Values from experiment

[experimental] In (mean value, about room temperature to 100 C): heat capacity = 27 J/(mol K)
[experimental] Ga (298 K): heat capacity = 26 J/(mol K)
[experimental] Th (fcc): heat capacity = 26 J/(mol K)
[experimental] RhO (298.15 K): heat capacity = 48 J/(mol K)
[experimental] PbSO4 (298.15 K): heat capacity = 103 J/(mol K)
[experimental] Fe: heat capacity = 25 J/(mol K)
[experimental] Na: heat capacity = 29 J/(mol K)
[experimental] C (Fd-3m, diamond, type IIa, 300 K): heat capacity = 6.1 J/(mol K)
[experimental] NH4Cl (solid, 298 K): heat capacity = 87 J/(mol K)
[experimental] UO2F2 (R-3m, 298.15 K): heat capacity = 103 J/(mol K)
[experimental] Be (fiber, 127 um diameter): heat capacity = 17 J/(mol K)
[experimental] Be (293 K): heat capacity = 17 J/(mol K)
[experimental] SiO2 (α-quartz): heat capacity = 44 J/(mol K)
[experimental] MgB2 (corrected for impurities, 298.81 K): heat capacity = 48 J/(mol K)
[experimental] SiO2 (α-cristobalite): heat capacity = 44 J/(mol K)
[experimental] Li2CO3 (298.15 K): heat capacity = 96 J/(mol K)
[experimental] Mg (293 K): heat capacity = 26 J/(mol K)
[experimental] Bi (273 to 373 K): heat capacity = 26 J/(mol K)
[experimental] Ge (298 K): heat capacity = 23 J/(mol K)
[experimental] MgO (323 K): heat capacity = 39 J/(mol K)
[experimental] Zn (historical Dulong-Petit data): heat capacity = 25 J/(mol K)
[experimental] InP (F-43m, zincblende, 300 K): heat capacity = 45 J/(mol K)
[experimental] Cu (electrolytic tough pitch, commercial purity, 298 K): heat capacity = 24 J/(mol K)
[experimental] Mn (I-43m, A12, 298 K): heat capacity = 26 J/(mol K)